Reported measurements

VC by measurement -> melting point 2770 °C